Reported measurements

compound & method & heat capacity [J/(mol K)] \\
\hline
BeF2 (quartz type, 298 K) & experiment & 51.84 \\